formula & method & unit cell \\
\hline
Ca2.74Pb0.26Zn2.87(TeO6)2 (yafsoanite, cubic) & experiment & a = 12.63 Å \\
PrBa2Cu3O7 (orthorhombic 1-2-3) & experiment & a = 3.86 Å, b = 3.93 Å, c = 11.71 Å \\
Mg2Sn0.5Ti0.5O4 (Fd-3m, spinel) & experiment & a = 8.55 Å \\
Ba2P4O8S4(H2O)10 & experiment & a = 8.6 Å, b = 8.9 Å, c = 9.23 Å \\
CuGaSSe (I-42d, chalcopyrite) & experiment & a = 5.48 Å, c = 10.72 Å \\
BN (hexagonal (h-BN)) & experiment & a = 2.5 Å, c = 6.66 Å \\
NaAl11O17 (β-Al2O3) & experiment & a = 5.6 Å, c = 22.5 Å \\
SiO2 (SSZ-24 (AFI zeolite), all-silica, calcined (template removed)) & experiment & a = 13.64 Å \\
WS2 (molybdenite type, hexagonal) & experiment & a = 3.15 Å, c = 12.36 Å \\
Fe2ErH4.3 (cubic) & experiment & a = 8.03 Å \\
Te (hexagonal, P3121 or P3221, 298 K) & experiment & a = 4.46 Å, c = 5.93 Å \\
Al12Fe6Si5 (τ2, monoclinic) & experiment & a = 17.8 Å, b = 10.25 Å, c = 8.9 Å \\
Yb (fcc, 298 K) & experiment & a = 5.48 Å \\
FeSO4(H2O) (szomolnokite, synthetic) & experiment & a = 7.62 Å, c = 7.12 Å \\
TlMnF3 (perovskite) & experiment & a = 4.25 Å \\
C (P63/mmc, graphite, 298 K) & experiment & a = 2.46 Å, c = 6.71 Å \\